- B (middle principal value): refractive index (measured) 3.08
- Si3N4 (amorphous, at 60 nm): refractive index (measured) 0.617
- SiO2 (P222, at 589 nm, low tridymite, least principal value): refractive index (measured) 1.478
- H2O (ice, average for white light, 273 K): refractive index (measured) 1.3